Experimental results

(NH4)2Pb(SO4)2 (rhombohedral, directly measured) | experimental | density 3.69 g/cm³
CaI2 (hexagonal) | experimental | density 4 g/cm³
Cu3SbSe4 | experimental | density 5.77 g/cm³
RbAlAs2O7 (triclinic, calculated from lattice parameters) | experimental | density 4.09 g/cm³
NaAlSi3O8 (albite, specific gravity) | experimental | density 2.605 g/cm³
KNa2Al3Si9O24 (sanidine) | experimental | density 2.6 g/cm³
MgCl2 (printed as relative density, 298 K) | experimental | density 2.325 g/cm³
Pb5(VO4)3Cl (vanadinite) | experimental | density 6.86 g/cm³
MoS2 (molybdenite) | experimental | density 4.92 g/cm³
CaMg(UO2)(CO3)3(H2O)12 (P21/m, swartzite, X-ray density from cell) | experimental | density 2.32 g/cm³
CaMn2O4 (marokite) | experimental | density 4.64 g/cm³
SiC (α, wurtzite) | experimental | density 3.21 g/cm³
TiB2 (298 K) | experimental | density 4.55 g/cm³
AgTmTe2 (trigonal, CuScS2 type) | experimental | density 7.93 g/cm³
B4C (ceramic, bulk density) | experimental | density 2.51 g/cm³
In (298 K) | experimental | density 7.28 g/cm³